compound & method & Pockels coefficient [pm/V] \\
\hline
LiTaO3 (at 632.8 nm, r22, clamped) & experiment & 1.1 \\
GaAs (r41, clamped, sign not determined) & experiment & 1.5 \\
KTiOAsO4 (r13, clamped) & experiment & 15 \\
LiNbO3 (r42 = r51) & experiment & 28 \\
LiNbO3 (effective r_c = r33 - (no/ne)^3 r13) & experiment & 18 \\
(NH4)2Mn2(SO4)3 (at 546 nm, r41, unclamped) & experiment & 0.53 \\
Ba2NaNb5O15 (r13) & experiment & 15 \\
CuCl (at 633 nm, r41, clamped) & experiment & 2.4 \\